- TaI5 (Pnma, orthorhombic): density (measured) 5.8 g/cm³
- Ge3Co2O8 (ordered spinel): density (measured) 5.5 g/cm³
- Rb2Si2O5 (amorphous): density (measured) 3.3 g/cm³
- Fe0.953O (Fm-3m, defect rock salt, X-ray density, 290 K): density (measured) 5.7 g/cm³
- La (298 K): density (measured) 6.1 g/cm³
- B (crystalline boron, 298 K): density (measured) 2.3 g/cm³
- Ca2SiO4 (larnite): density (measured) 3.3 g/cm³
- Ag2SO4 (298 K): density (measured) 5.4 g/cm³
- Cu(NH3)4SO4(H2O) (298 K): density (measured) 1.8 g/cm³
- Ce (Fm-3m, beta, fcc, 298 K): density (measured) 6.8 g/cm³
- Pt0.826Rh0.174 (polycrystal, nominal 10 wt% Rh, 298 K): density (measured) 20 g/cm³
- Tm (298 K): density (measured) 9.3 g/cm³
- CaAl2Si2O8 (anorthite, natural, 98 mol% anorthite): density (measured) 2.7 g/cm³
- Cd (printed as specific gravity): density (measured) 8.6 g/cm³
- Mn3Al2(SiO4)3 (Ia-3d, spessartine, specific gravity, natural gem mineral): density (measured) 4.2 g/cm³
- CuFeS2 (chalcopyrite, average for natural mineral samples): density (measured) 4.2 g/cm³
- AsS (P21/c, realgar): density (measured) 3.5 g/cm³
- Ni0.8707Mn0.1293 (polycrystal, 293 K): density (measured) 8.6 g/cm³
- Bi2O3 (Fm-3m, δ, defect fluorite type, 1023 K): density (measured) 8.5 g/cm³
- SiC (polycrystal, sublimed, coarse-grained, under 0.1% porosity): density (measured) 3.2 g/cm³
- Bi (R-3m, A7): density (measured) 9.8 g/cm³
- Al3(UO2)(PO4)3(OH)2(H2O)13 (P21/c, moreauite, calculated from X-ray cell): density (measured) 2.6 g/cm³
- K2MnF5(H2O) (P21/m, 298 K): density (measured) 2.7 g/cm³
- Ba3Ga3N5 (monoclinic, calculated from X-ray cell): density (measured) 6 g/cm³
- Ho2O3 (cubic, theoretical density): density (measured) 8.4 g/cm³
- Be22W (298 K): density (measured) 3.2 g/cm³
- NbB (orthorhombic): density (measured) 7.6 g/cm³
- SrSO4 (298 K): density (measured) 3.9 g/cm³
- CeB6 (theoretical density): density (measured) 4.8 g/cm³
- TiO2 (srilankite): density (measured) 4.4 g/cm³
- NiAs (P63/mmc, niccolite, specific gravity of mineral): density (measured) 7.8 g/cm³
- ZnS: density (measured) 4 g/cm³